Experimental results

formula, source, magnetic anisotropy constant [MJ/m³]
"Pr2Fe14B (effective K1, 298 K)", experimental, 5
"MnBi (low temperature phase, 300 K)", experimental, 1.6
"NiFe2O4 (spinel, 293 K)", experimental, -0.0067
"CoPt3 (film, uniaxial perpendicular Ku, polycrystalline MBE film grown on silica at 300 C)", experimental, 0.38